{"formula": "C (Fd-3m, diamond, from splitting of boron-bound exciton lines)", "source": "experimental", "spin-orbit splitting of the valence band [meV]": 11}